Reported measurements

Zn (P63/mmc, hcp, 500 K) by measurement -> linear thermal expansion coefficient 31.6 10⁻⁶/K